{"formula": "Gd2O3 (298.15 K)", "source": "experimental", "formation enthalpy [kJ/mol]": -1819.6}
{"formula": "V2C (298 K)", "source": "experimental", "formation enthalpy [kJ/mol]": -146}
{"formula": "Pt(OH)2 (298 K)", "source": "experimental", "formation enthalpy [kJ/mol]": -364.8}
{"formula": "NaAlSi2O6 (dehydrated analcime, 298 K)", "source": "experimental", "formation enthalpy [kJ/mol]": -2990}
{"formula": "KCN (298 K)", "source": "experimental", "formation enthalpy [kJ/mol]": -112.63}
{"formula": "InBr (298 K)", "source": "experimental", "formation enthalpy [kJ/mol]": -175}
{"formula": "NH4F (solid, 298 K)", "source": "experimental", "formation enthalpy [kJ/mol]": -463.6}
{"formula": "HBO2 (orthorhombic, 298 K)", "source": "experimental", "formation enthalpy [kJ/mol]": -788.76}
{"formula": "Cu2Te (hexagonal, 298 K)", "source": "experimental", "formation enthalpy [kJ/mol]": -41.8}
{"formula": "CaSiO3 (α, 298 K)", "source": "experimental", "formation enthalpy [kJ/mol]": -1630.7}
{"formula": "BeBr2 (298 K)", "source": "experimental", "formation enthalpy [kJ/mol]": -369.9}
{"formula": "Ca4Al2(OH)14(H2O)6 (AFm, 298 K)", "source": "experimental", "formation enthalpy [kJ/mol]": -8262.4}
{"formula": "WO3 (298 K)", "source": "experimental", "formation enthalpy [kJ/mol]": -841}
{"formula": "AlH3 (298 K)", "source": "experimental", "formation enthalpy [kJ/mol]": -12}
{"formula": "HfO2 (298 K)", "source": "experimental", "formation enthalpy [kJ/mol]": -1114}
{"formula": "NaS (298 K)", "source": "experimental", "formation enthalpy [kJ/mol]": -201.3}
{"formula": "Mg3Si4O10(OH)2 (talc, 298.15 K)", "source": "experimental", "formation enthalpy [kJ/mol]": -5915.9}
{"formula": "CaI2 (298 K)", "source": "experimental", "formation enthalpy [kJ/mol]": -533}
{"formula": "Cu(IO3)2(H2O) (298.15 K)", "source": "experimental", "formation enthalpy [kJ/mol]": -690}
{"formula": "HgS (F-43m, metacinnabar, 298 K)", "source": "experimental", "formation enthalpy [kJ/mol]": -49.38}
{"formula": "UO2Cl2 (powder, 298.15 K)", "source": "experimental", "formation enthalpy [kJ/mol]": -1246.4}
{"formula": "La(OH)3 (298 K)", "source": "experimental", "formation enthalpy [kJ/mol]": -1408.7}
{"formula": "UO3 (γ, 298 K)", "source": "experimental", "formation enthalpy [kJ/mol]": -1228.8}
{"formula": "PbSO4 (anglesite, 298.15 K)", "source": "experimental", "formation enthalpy [kJ/mol]": -919.94}
{"formula": "UO2 (298 K)", "source": "experimental", "formation enthalpy [kJ/mol]": -1075}
{"formula": "Pd3Si (298 K)", "source": "experimental", "formation enthalpy [kJ/mol]": -253}
{"formula": "FeO1.10 (298 K)", "source": "experimental", "formation enthalpy [kJ/mol]": -292.66}
{"formula": "CaAl2", "source": "experimental", "formation enthalpy [kJ/mol]": -100}
{"formula": "S (β (monoclinic), relative to rhombic α sulfur, 298 K)", "source": "experimental", "formation enthalpy [kJ/mol]": 0.33}
{"formula": "MoF5", "source": "experimental", "formation enthalpy [kJ/mol]": -1385}
{"formula": "SiO2 (γ-tridymite, γ denotes the low-temperature tridymite form, 298 K)", "source": "experimental", "formation enthalpy [kJ/mol]": -908.6}
{"formula": "AlP (298 K)", "source": "experimental", "formation enthalpy [kJ/mol]": -166.5}